formula	Young's modulus (experimental) [GPa]
Fe (polycrystal, cold-rolled textured sheet, along 90 deg to rolling direction)	268.2
V (293 K)	133
SiC (α, 298 K)	467
GaN (P63mc, wurtzite)	295
Bi (polycrystal, α, as cast)	31.9
BN (hexagonal, atomically thin sheets, 1 to 9 layers, in the basal plane)	865
BeAl2O4 (alexandrite, Cr-doped laser rod material)	445
HfO2 (film, ALD film about 160 nm thick on glass)	111
NaAl11O17 (beta alumina)	210
SiO2 (quartz, impurity grains embedded in geopolymer matrix, 298 K)	96
Nd (P63/mmc, α-La type, 298 K)	41.4
CrMnFeCoNi (polycrystal, fcc, 293 K)	202
Eu (Im-3m, bcc, 298 K)	18.2
Au (film)	69.1
InP (F-43m, zincblende, on (111) plane, along in (111) plane)	91.7
SiO2 (amorphous, fused quartz)	73
Mo (polycrystal, wire)	359
Ni	208
Y2O3 (ceramic)	170
Pu (monoclinic)	96.5
SiO2 (quartz, 298 K)	99.7
Ti50Cu25Ni25 (amorphous)	93
Cu (polycrystal, rolled and recrystallized, textured, along transverse direction)	67
KAl3Si3O10(OH)2 (muscovite)	80
Pt	169.6
Zn3As2 (polycrystal)	62.3
Si2N2O (ceramic, hot pressed with 5 wt% MgO, 99% dense)	222
ZrO2 (ceramic)	142
Fe (polycrystal, 99.8% Fe, heat treated)	200
W (bcc, along [110])	384.6
Mo (film, evaporated film)	324
SiC (ceramic, sintered with B, 3.10 g/cm3)	420